Laboratory data

Q: What bulk modulus has been measured for LiH (Fm-3m, B1 (NaCl type))?
A: 34.24 GPa.

Task: give the experimental result for InN (Fm-3m, rock-salt, high-pressure phase, zero-pressure value).
Answer: bulk modulus 163 GPa